formula	bond length (measured) [Å]
MoS2 (bulk, for Mo-S)	2.41
KPO2F2 (for P-F)	1.575
Cu2FeSn3S8 (spinel, average over mixed Fe/Sn octahedral site, for Sn-S)	2.536
NaF (for Na-F)	2.3166